compound	resistivity (experimental) [μΩ cm]
Ag (1000 K)	6.29
Cu0.6831Ni0.3169 (350 K)	36.85
Cu0.938Pd0.062 (273 K)	6.89
TiN (bulk)	25
Pb (face-centered cubic, 293 K)	20.65
Re (hcp, along c, 1600 K)	81
U (orthorhombic)	32
Cu (373 K)	2.24
Mo0.744Re0.256 (1773 K)	81
Cu0.994Pd0.006 (99 wt% Cu, 300 K)	2.27
Bi (pure sample, 273 K)	110
Cd (P63/mmc, hcp, 295 K)	7.25
Sn (conductivity, ideal phonon-limited part, 300 K)	11
YFe2 (amorphous, film, 4.2 K)	226
Cu (annealed electrolytic tough pitch copper, 298 K)	1.72
Po (simple cubic, 298 K)	42
Au0.982Pd0.018 (99 wt% Au, 350 K)	3.32
Zr (200 K)	26.4
Bi (R-3m, A7)	110
Cu0.335Mn0.665 (298 K)	135.8
Ni0.438Fe0.562 (polycrystal, solid solution, composition converted from nominal wt%, annealed in H2 at 1140 C)	45
NbC (Fm-3m, NaCl type)	34
Nb (Im-3m, bcc, 273 K)	12.5
U (orthorhombic)	29